Measured properties

Experiments find that Fe(Al2(PO4)2(OH)2(H2O)2)(H2O)3(OH)(H2O)2 (sigloite) has a unit cell of a = 5.19 Å, b = 10.419 Å, c = 7.033 Å. Experiments find that EuIn2As2 (hexagonal, 90 K) has a unit cell of a = 4.207 Å, c = 17.889 Å. Experiment gives Ni2P (P-62m, Fe2P type, annealed at 850 C) a unit cell of a = 5.869 Å. Experiment gives Mo (film, stressed film sputtered at 0.35 Pa, from out-of-plane (110) spacing) a unit cell of a = 3.15 Å. Experiment gives CoP (MnP type (B31)) a unit cell of b = 5.07 Å, c = 3.27 Å. Experiments find that Eu2O3 (cubic) has a unit cell of a = 10.84 Å. Experiments find that LaTe3 (orthorhombic (pseudotetragonal)) has a unit cell of a = 4.41 Å, c = 26.14 Å. Experiment gives SiC (4H, 300 K) a unit cell of a = 3.07 Å. Experiments find that SmRh1.2Sn4.3 (Pm-3n, Pr3Rh4Sn13 type) has a unit cell of a = 9.657 Å. Experiment gives Ba(Fe0.5Nb0.5)O3 (ceramic, monoclinic, 298 K) a unit cell of a = 4.034 Å, b = 4.073 Å. Experiment gives Ce2S3 (film, orthorhombic, after 250 Gy gamma irradiation) a unit cell of a = 7.673 Å, b = 15.964 Å. Experiment gives Th2S3 (stibnite type) a unit cell of a = 10.85 Å, b = 10.99 Å, c = 3.96 Å.